Values from experiment

formula	melting point (experimental) [K]
H2O (ice, ice point, air-saturated water)	273.15
Rb3Sb (cubic)	1006
LaCrO3	2790
Pt (IPTS-68 scale)	2042
Zr2Be17	2255
MoO3	1050
Ti (Im-3m, bcc)	1958
AgI (β-cubic)	827
Mg24Ho5	883
Pd0.8Ag0.2	1704
Li2Se	1575
As2Se3	641
PF3	121.7
Cu5Cd8	819
Na2Te2O5	708
Rb8Th(MoO4)6	988
SiF4 (triple point)	182.9
NH4NO3 (I, cubic)	441
TaB2	3270
TiNi	1553
K2CO3	1163
Cu2S	1393
Pt (99.85% Pt)	2043
Na2Cr2O7	629.85